[experimental] Ce0.8La0.2Ru2Si2 (I4/mmm, ThCr2Si2 type, incommensurate sinusoidal, squaring below about 2 K): magnetic order = antiferromagnetic
[experimental] PdCrO2: magnetic order = antiferromagnetic
[experimental] LaCu3Cr4O12 (quadruple perovskite, G-type): magnetic order = antiferromagnetic
[experimental] LiMn1.5Fe0.5O4 (spinel): magnetic order = antiferromagnetic
[experimental] La0.2Sr0.8MnO3 (polycrystal, C-type): magnetic order = antiferromagnetic
[experimental] FeS (P-62c): magnetic order = antiferromagnetic
[experimental] NiMnO3: magnetic order = ferrimagnetic
[experimental] GdB4 (P4/mbm, UB4 type): magnetic order = antiferromagnetic
[experimental] YTiO3 (orthorhombic): magnetic order = ferromagnetic
[experimental] Y3Co11B4 (P6/mmm, Ce3Co11B4 type): magnetic order = ferromagnetic
[experimental] ErMnO3 (hexagonal, Mn3+ order): magnetic order = antiferromagnetic
[experimental] U0.85Th0.15Sb (Type IA structure): magnetic order = antiferromagnetic
[experimental] NaCrSe2 (ferromagnetic Cr layers coupled antiferromagnetically): magnetic order = antiferromagnetic
[experimental] Mn3GaN: magnetic order = antiferromagnetic
[experimental] V2O3 (low-temperature phase of lower symmetry): magnetic order = antiferromagnetic
[experimental] Dy0.2Er0.8CrO3 (below 7.8 K; weakly ferromagnetic above): magnetic order = antiferromagnetic
[experimental] NaNiF3 (Pnma, orthorhombic distorted perovskite, weakly canted, weak ferromagnetic moment): magnetic order = antiferromagnetic
[experimental] HoAu2 (I4/mmm, polycrystal, MoSi2 type): magnetic order = antiferromagnetic
[experimental] MnO2 (P42/mnm, rutile, spiral type): magnetic order = antiferromagnetic
[experimental] FeRh (Pm-3m, CsCl type, approximate equiatomic composition; ferromagnetic above about 350 K): magnetic order = antiferromagnetic
[experimental] CrPS4 (bulk): magnetic order = antiferromagnetic
[experimental] Tb (hexagonal, lowest-temperature phase): magnetic order = ferromagnetic
[experimental] GdRh2Si2: magnetic order = antiferromagnetic
[experimental] Mn2As (powder, tetragonal): magnetic order = antiferromagnetic